Reported measurements

By experiment, one obtains for Sb2Se3 a melting point of 888 K. By experiment, one obtains for Tl3AsSe3 a melting point of 583 K. Measurements on BeO yield a melting point of 2700 K. By experiment, one obtains for Cl2 (solid) a melting point of 172.12 K.